Reported measurements

compound & method & unit cell \\
\hline
NiSb (P63/mmc, breithauptite) & experiment & a = 3.946 Å, c = 5.148 Å \\
EuFeO3 & experiment & a = 5.371 Å, b = 5.611 Å, c = 7.686 Å \\